Values from experiment

- Zr (P63/mmc, α (hcp), in the basal plane): linear thermal expansion coefficient (measured) 5.6 10⁻⁶/K
- BaO (mean over a temperature range): linear thermal expansion coefficient (measured) 18 10⁻⁶/K